Table 4. Gap of some solids
Material	E_g (eV)
gadolinium(III) oxide	5.3
gadolinium disilicide	0